Values from experiment

| composition | refractive index, experimental |
|---|---|
| SiO2 (amorphous, at 540 nm, fused quartz) | 1.46 |
| ZnTe (F-43m, at 633 nm, zincblende) | 2.99 |
| As32S34Se34 (amorphous, film, at 1550 nm, light-exposed, 126 nm thick) | 2.48 |
| Al2SiO4F2 (at 589 nm, topaz, colourless, Thomas Range, least principal value) | 1.608 |
| Ca3Fe2(SiO4)3 (Ia-3d, at 589 nm, andradite, approximate, near-pure mineral) | 1.88 |
| CdSe (low-intensity index) | 2.56 |
| Mo (at 886 nm) | 3.15 |
| TiO2 (at 589 nm, brookite, greatest principal value) | 2.7 |